Experimental results

By experiment, one obtains for SiC (P63mc, film, 9.2e+18 carriers per cm³, 6H, n-type (N-doped), Si face, carriers = Nd-Na, with Au) a Schottky barrier for electrons of 1.1 eV.